{"formula": "CrSi2 (film, at 193.7 nm, polycrystalline film)", "source": "experimental", "refractive index": 1.214}
{"formula": "Gd2SiO5 (at 430 nm, Ce-activated scintillator)", "source": "experimental", "refractive index": 1.85}
{"formula": "InSb (below the absorption edge)", "source": "experimental", "refractive index": 4.1}
{"formula": "NH4NH2SO3 (at 589 nm, middle principal value)", "source": "experimental", "refractive index": 1.532}
{"formula": "Sc2Ge2O7 (at 589 nm, least principal value)", "source": "experimental", "refractive index": 1.832}
{"formula": "NH4Al(SO4)2(H2O)12 (at 656 nm, alum, 288 to 294 K)", "source": "experimental", "refractive index": 1.4569}
{"formula": "KAlSi3O8 (at 589 nm, microcline, greatest principal value)", "source": "experimental", "refractive index": 1.528}
{"formula": "CuCl2(H2O)2 (Pmna, at 589 nm, middle principal value)", "source": "experimental", "refractive index": 1.683}
{"formula": "Al2O3 (at 589 nm, corundum, mean index)", "source": "experimental", "refractive index": 1.77}
{"formula": "Nb0.5Ti0.5 (at 2000 nm, annealed)", "source": "experimental", "refractive index": 4.13}
{"formula": "MgSO4 (at 589 nm, orthorhombic, 298 K)", "source": "experimental", "refractive index": 1.56}
{"formula": "ZnO (film, sputtered at 30% oxygen in plasma gas)", "source": "experimental", "refractive index": 2.01}
{"formula": "Na2SiO3 (at 589 nm, least principal value, 298 K)", "source": "experimental", "refractive index": 1.513}
{"formula": "Gd2O3", "source": "experimental", "refractive index": 1.96}
{"formula": "Ca(UO2)2(PO4)2(H2O)8 (at 589 nm, autunite, middle principal value)", "source": "experimental", "refractive index": 1.575}
{"formula": "PbCrO4 (at 671 nm, crocoite, middle principal value)", "source": "experimental", "refractive index": 2.36}